Values from experiment

LiMn0.5Ti1.5O4 (spinel, superstructure) | experimental | unit cell a = 8.44 Å
EuTiO3 (perovskite, cubic or pseudocubic cell) | experimental | unit cell a = 3.897 Å
Ba2(BN2)Cl (cubic, 173 K) | experimental | unit cell a = 14.629 Å
TaSe2 (P-6m2, 4Ha) | experimental | unit cell c = 25.5 Å
CuUO4 (monoclinic) | experimental | unit cell a = 5.475 Å, b = 4.957 Å, c = 6.569 Å
PrB6 (Pm-3m, CaB6 type) | experimental | unit cell a = 4.121 Å
Tl (P63/mmc, hcp, 298 K) | experimental | unit cell a = 3.46 Å, c = 5.52 Å
BaFe12O19 (P63/mmc, film, M-type hexaferrite, epitaxial film by alternating-target laser ablation, annealed at 1050 C) | experimental | unit cell a = 5.89 Å, c = 23.17 Å
Pr0.67Sr0.33MnO3 (pseudocubic perovskite cell, bulk) | experimental | unit cell a = 3.866 Å
CO (cubic, molecular centres on fcc lattice, below 62 K) | experimental | unit cell a = 5.63 Å
NiTe2 (hP3) | experimental | unit cell a = 3.85 Å
KErP4O12 (α) | experimental | unit cell a = 7.18 Å, b = 8.29 Å, c = 7.86 Å
Hg4SiS6 (monoclinic) | experimental | unit cell a = 12.302 Å
Zr(SO4)2(H2O)4 (zircosulfate, orthorhombic, synthetic) | experimental | unit cell a = 25.92 Å, b = 11.62 Å, c = 5.532 Å
YNi9In2 (YNi9In2 type) | experimental | unit cell a = 8.222 Å, c = 4.827 Å
Cu7Te5 (rickardite) | experimental | unit cell a = 4.003 Å, b = 19.893 Å, c = 12.22 Å